Values from experiment

| formula | superconducting temperature [K], lab-measured |
|---|---|
| Be (extremely pure) | 0.026 |
| HgBa2CuO4 (Hg-1201, oxygen excess delta, as first synthesized) | 94 |